Experimental results

composition	work function (lab-measured) [eV]
Pt ((110) face)	5.67
Ba	2.706
LaB6 (effective Richardson value)	2.7
Si (heavily doped n-type)	4
BaO (800 K)	1.52
Cr (Richardson plot value, temperature dependence neglected)	4.6
Ag (approximate value)	4.3
Zn (P63/mmc, hcp)	4.33
SiC (hexagonal (listed as wurtzite))	4.4
Sn (white tin)	4.4
C (monolayer, graphene, undoped graphene sheet, before doping with Au complexes)	4.3
Na (approximate value)	2.8
Pt (film, metal gate)	5.65
Ga (Cmce, A11)	4.16
LaB6 (thermionic emitter)	2.66
Tb	3